Experimental results

[lab-measured] NiAs2 (pararammelsbergite, 298 K): unit cell = b = 5.838 Å
[lab-measured] HfC (Fm-3m, B1 (NaCl type)): unit cell = a = 4.636 Å
[lab-measured] Cu(UO2)2(PO4)2(H2O)11 (I4/mmm, torbernite): unit cell = a = 7.06 Å, c = 20.5 Å
[lab-measured] Li8AmO6 (powder, Li8PbO6 type, hexagonal): unit cell = a = 5.62 Å, c = 15.96 Å
[lab-measured] DyCuTl (P63/mmc, CaIn2 type): unit cell = a = 4.586 Å, c = 7.132 Å
[lab-measured] Mn2Al4Si5O18 (Mn-cordierite): unit cell = a = 17.28 Å, b = 9.95 Å, c = 9.28 Å
[lab-measured] Sc2O3 (cubic): unit cell = a = 9.84 Å
[lab-measured] NdFe2.86Co7.14SiC0.5 (I41/amd, BaCd11 type): unit cell = a = 9.923 Å, c = 6.407 Å
[lab-measured] NaIO3 (distorted perovskite, orthorhombically distorted cell): unit cell = a = 5.75 Å, b = 6.37 Å
[lab-measured] VFe2O3F (Fd-3m, spinel): unit cell = a = 8.46 Å
[lab-measured] Na4P2O7(H2O)10: unit cell = b = 6.96 Å, c = 14.85 Å
[lab-measured] GdB2 (P6/mmm, AlB2 type): unit cell = a = 3.31 Å
[lab-measured] Co (Fm-3m, fcc (α), 1276 K): unit cell = a = 3.59 Å
[lab-measured] Cu5Si (tetragonal): unit cell = a = 8.815 Å, c = 7.903 Å
[lab-measured] Tl2Ba2CaCu2O8 (I4/mmm, Tl2212, oxygen content 8+δ): unit cell = a = 3.856 Å, c = 29.26 Å
[lab-measured] Nd0.5Ca0.5Mn0.85Ga0.15O3 (powder, orthorhombic perovskite, 298 K): unit cell = a = 5.393 Å, b = 7.598 Å, c = 5.382 Å